{"formula": "Pd (150 K)", "source": "experimental", "Seebeck coefficient [μV/K]": -1.63}
{"formula": "Pt (100 K)", "source": "experimental", "Seebeck coefficient [μV/K]": 4.1}
{"formula": "SnS (1.7e+18 carriers per cm³, n-type, S-deficient SnS(1-x), in-plane of layers, 298 K)", "source": "experimental", "Seebeck coefficient [μV/K]": -380}
{"formula": "NiS (P63/mmc, B8 (NiAs type), n-type, quenched from above 620 K, in the basal plane)", "source": "experimental", "Seebeck coefficient [μV/K]": -3}
{"formula": "Zr (orientation average, 80 K)", "source": "experimental", "Seebeck coefficient [μV/K]": 3}
{"formula": "Re (polycrystal, 1650 K)", "source": "experimental", "Seebeck coefficient [μV/K]": 7}
{"formula": "Bi (in the basal plane, 373 K)", "source": "experimental", "Seebeck coefficient [μV/K]": -59}
{"formula": "Cr (bcc, annealed, phonon-drag maximum, 40 K)", "source": "experimental", "Seebeck coefficient [μV/K]": 9.6}
{"formula": "PbTe (polycrystal, 6.1e+18 carriers per cm³, p-type, Ag-doped, spark plasma sintered, 100 nm to 1 um grains, 95% dense, 298 K)", "source": "experimental", "Seebeck coefficient [μV/K]": 211}
{"formula": "TbB6 (Pm-3m, CaB6 type)", "source": "experimental", "Seebeck coefficient [μV/K]": -1.1}
{"formula": "ZrN0.92", "source": "experimental", "Seebeck coefficient [μV/K]": -5.5}
{"formula": "CoB (290 K)", "source": "experimental", "Seebeck coefficient [μV/K]": -51}
{"formula": "Hg (solid, solid, near the melting point)", "source": "experimental", "Seebeck coefficient [μV/K]": -2}
{"formula": "Bi2S2.96Cl0.04 (polycrystal, 1.2e+19 carriers per cm³, n-type, textured, perpendicular to pressing direction, 298 K)", "source": "experimental", "Seebeck coefficient [μV/K]": -164.32}
{"formula": "Pd (solid at the melting point)", "source": "experimental", "Seebeck coefficient [μV/K]": -55}
{"formula": "HoB12", "source": "experimental", "Seebeck coefficient [μV/K]": -2.7}
{"formula": "ScB2 (approximate, nearly constant up to 773 K)", "source": "experimental", "Seebeck coefficient [μV/K]": -7}
{"formula": "Sc5Si3", "source": "experimental", "Seebeck coefficient [μV/K]": -4.8}
{"formula": "Na0.015Sn0.985Se (polycrystal, 2.1e+19 carriers per cm³, p-type, parallel to pressing direction, 773 K)", "source": "experimental", "Seebeck coefficient [μV/K]": 298.8}
{"formula": "W (older Pb reference scale, 2400 K)", "source": "experimental", "Seebeck coefficient [μV/K]": 8.39}
{"formula": "Li0.01Mn0.99Se (Fm-3m, ceramic, 4.9e+20 carriers per cm³, NaCl type, p-type, sintered, 300 K)", "source": "experimental", "Seebeck coefficient [μV/K]": 90}
{"formula": "UBe13 (just below 1 K, at superconducting onset)", "source": "experimental", "Seebeck coefficient [μV/K]": -25}
{"formula": "Bi2S3 (Pnma, polycrystal, 2.6e+19 carriers per cm³, orthorhombic, n-type, doped with 0.5 wt% HfCl4, 298 K)", "source": "experimental", "Seebeck coefficient [μV/K]": -133}
{"formula": "U (300 K)", "source": "experimental", "Seebeck coefficient [μV/K]": 7.1}